According to lab measurements, GaAs (film, 4.5e+14 carriers per cm³, undoped n-type vapour-grown epitaxial layer; carrier density at 300 K, Hall, 77 K) has an electron mobility of 120000 cm²/(V s).
According to lab measurements, InP (film, 2e+16 carriers per cm³, unintentionally doped n-type (100) MBE epilayer, approximate value, Hall, 300 K) has an electron mobility of 2900 cm²/(V s).
In the laboratory, GaAs (zincblende, drift, 300 K) shows an electron mobility of 8500 cm²/(V s).
In the laboratory, ZnGeN2 (film, highest among MOCVD films on sapphire, unintentional n-type 2e18-2e19 cm-3, Hall, 298 K) shows an electron mobility of 17 cm²/(V s).
According to lab measurements, Ba7.82Eu0.11Ga15.54Sn30.53 (I-43m, 1e+19 carriers per cm³, type-VIII clathrate, n-type, Sn flux, Hall, 300 K) has an electron mobility of 107.2 cm²/(V s).
According to lab measurements, ZnO (film, 1.5e+18 carriers per cm³, n-type, c-axis-oriented epitaxial film on sapphire, in the basal plane, Hall, 300 K) has an electron mobility of 25.6 cm²/(V s).
In the laboratory, InP (F-43m, zincblende, 77 K) shows an electron mobility of 131600 cm²/(V s).
In the laboratory, GaN (film, 4e+16 carriers per cm³, n-type, unintentionally doped, HVPE, 74 um thick, Hall, 120 K) shows an electron mobility of 2248 cm²/(V s).
According to lab measurements, ZnO (film, 5e+19 carriers per cm³, Ga-doped, N-implanted 5e15 cm-2, annealed in N2 at 400 C, residual implant damage, Hall, 298 K) has an electron mobility of 0.7 cm²/(V s).
According to lab measurements, C24K (average carrier mobility, donor graphite intercalation compound, in the basal plane, 77 K) has an electron mobility of 1780 cm²/(V s).
In the laboratory, ZnO (approximate, single-crystalline layer on MgZnO buffer) shows an electron mobility of 400 cm²/(V s).
According to lab measurements, HgTe (film, approximate, 2.1 um MBE layer on CdTe(112)Te, Hall, 77 K) has an electron mobility of 100000 cm²/(V s).
According to lab measurements, C (diamond, low-field) has an electron mobility of 2200 cm²/(V s).
In the laboratory, InSb (295 K) shows an electron mobility of 60000 cm²/(V s).
In the laboratory, Hg0.806Cd0.194Te (F-43m, zincblende, 77 K) shows an electron mobility of 450000 cm²/(V s).
In the laboratory, Yb0.1Co4Sb12 (2e+20 carriers per cm³, filled skutterudite, nominal filling, 7.6% void occupancy found) shows an electron mobility of 17.2 cm²/(V s).